C (Fd-3m, film, 1e+15 carriers per cm³, diamond, B-doped, homoepitaxial on (001), 298 K) was studied experimentally, and its hole mobility equals 2000 cm²/(V s).
As measured, CuInS2 (film, 1.8e+15 carriers per cm³, chalcopyrite, p-type polycrystalline film, sulfurised at 450 C, slightly In-rich, Hall) is found to have a hole mobility of 2.1 cm²/(V s).
As measured, Mg2Pb (light holes, 4.2 K) is found to have a hole mobility of 83000 cm²/(V s).
Ba2PrCu3O6.94 (ceramic, 3.8e+20 carriers per cm³, Hall, 190 K) was studied experimentally, and its hole mobility equals 0.12 cm²/(V s).
As measured, Si (approximate value) is found to have a hole mobility of 500 cm²/(V s).
CeFe4Sb12 (5.5e+21 carriers per cm³, 298 K) was studied experimentally, and its hole mobility equals 1.5 cm²/(V s).
As measured, InP (F-43m, zinc blende, intrinsic or lightly doped, 300 K) is found to have a hole mobility of 150 cm²/(V s).
RhP3 (Im-3, 6e+19 carriers per cm³, skutterudite, p-type, 298 K) was studied experimentally, and its hole mobility equals 745 cm²/(V s).
As measured, BN (film, hexagonal, p-type, Be-implanted, rapid thermal annealed) is found to have a hole mobility of 27 cm²/(V s).
ZnAs2 was studied experimentally, and its hole mobility equals 50 cm²/(V s).
SiC (4H, bulk, 300 K) was studied experimentally, and its hole mobility equals 120 cm²/(V s).
As measured, Bi1.04Cu1.05Se0.99Br0.01O (1.1e+17 carriers per cm³, p-type at this temperature, mixed conduction, Hall, 300 K) is found to have a hole mobility of 2.1 cm²/(V s).
As measured, Si (heavily B-diffused layer (950 C), laser melted, sheet carrier density 2.5e16 cm-2) is found to have a hole mobility of 29 cm²/(V s).
PbS (purest material available, drift, 300 K) was studied experimentally, and its hole mobility equals 700 cm²/(V s).
ZnP2 (β, monoclinic) was studied experimentally, and its hole mobility equals 20 cm²/(V s).
GaAs (F-43m, zincblende, 77 K) was studied experimentally, and its hole mobility equals 4000 cm²/(V s).
As measured, Bi2Te3 (maximum reported value, 298 K) is found to have a hole mobility of 680 cm²/(V s).
GaAs (F-43m, zincblende, 300 K) was studied experimentally, and its hole mobility equals 450 cm²/(V s).
As measured, Sr0.98Na0.02CuSeF (film, 3.1e+18 carriers per cm³, p-type, PLD film deposited at 200 C, Hall) is found to have a hole mobility of 0.71 cm²/(V s).
As measured, ZnSiAs2 (I-42d, 4e+15 carriers per cm³, chalcopyrite, approximate maximum value) is found to have a hole mobility of 150 cm²/(V s).
Ga0.462In0.538As (film, 1.4e+16 carriers per cm³, Zn-doped, p-type, epitaxial on InP, Hall, 300 K) was studied experimentally, and its hole mobility equals 170 cm²/(V s).
As measured, CuScO2 is found to have a hole mobility of 0.2 cm²/(V s).
As measured, YBa2Cu3O7 (film, epitaxial film, Hall, 300 K) is found to have a hole mobility of 1 cm²/(V s).
As measured, ZnP2 (P21/c, β, monoclinic) is found to have a hole mobility of 20 cm²/(V s).
CuBO2 (film, 1e+17 carriers per cm³, p-type, sol-gel) was studied experimentally, and its hole mobility equals 100 cm²/(V s).
Ge (majority carrier, lightly doped, 300 K) was studied experimentally, and its hole mobility equals 1900 cm²/(V s).
CoSb3 (Im-3, 4e+17 carriers per cm³, skutterudite, p-type, 298 K) was studied experimentally, and its hole mobility equals 3440 cm²/(V s).
As measured, CoSi2 (film, 3.5e+22 carriers per cm³, Hall, 298 K) is found to have a hole mobility of 12 cm²/(V s).
As measured, InP (Zn-implanted p-type layer, annealed 750 C, sheet hole concentration 2.3e13 cm-2, Hall) is found to have a hole mobility of 71 cm²/(V s).
As measured, CuGaSe2 (film, epitaxial single-crystal layer on GaAs, highest value, Hall, 300 K) is found to have a hole mobility of 310 cm²/(V s).
As measured, GaN (film, 1.8e+18 carriers per cm³, p-type, Mg-doped, MBE-grown, before annealing, Hall, 300 K) is found to have a hole mobility of 2.6 cm²/(V s).
As measured, PtSb2 (p-type, Hall, 77 K) is found to have a hole mobility of 1720 cm²/(V s).